Measured properties

| formula | unit cell, experimental |
|---|---|
| Li0.12Na0.88Ta0.25Nb0.75O3 (ceramic, orthorhombic Pbnm, hyper-hardened (rapidly quenched), coexisting with R3c phase) | a = 5.486 Å, b = 5.55 Å, c = 7.769 Å |
| MnFe2O4 (Fd-3m, spinel) | a = 8.419 Å |
| CaCO3 (vaterite, proposed monoclinic cell, C2/c) | a = 12.408 Å, b = 7.137 Å, c = 9.407 Å |
| LuBa2Cu3O7 (orthorhombic 123) | b = 3.859 Å |
| CuGa3Se5 (film, sphalerite cell, spray-pyrolysed) | a = 5.58 Å |
| (NH4)3FeF6 (cubic) | a = 9.1 Å |
| Li2ZnSnSe4 (monoclinic) | a = 6.685 Å, b = 7.03 Å, c = 8.323 Å |
| Ag5Sn (P63/mmc, A3, approximate composition) | a = 2.94 Å, c = 4.77 Å |
| Ni (Fm-3m, film, fcc, 298 K) | a = 3.53 Å |
| Ba3ZnTa2O9 (ceramic, perovskite, sintered 1650 C, 2 h) | c = 7.093 Å |
| ZrO2 (tetragonal, face-centred (fluorite-like) cell) | a = 5.074 Å, c = 5.16 Å |
| Nd2Ni5B4 (298 K) | a = 9.783 Å, b = 5.097 Å |
| Dy2(SO4)3(H2O)8 | a = 18.231 Å, b = 6.72 Å, c = 13.491 Å |
| CaHAsO4(H2O)2 (pharmacolite) | a = 5.975 Å, b = 15.434 Å, c = 6.28 Å |
| Zn2Sm8(SiO4)6O2 (P63/m) | a = 9.42 Å, c = 6.85 Å |
| Au0.933In0.067 (powder, quenched solid solution, annealed powder, 288.2 K) | a = 4.096 Å |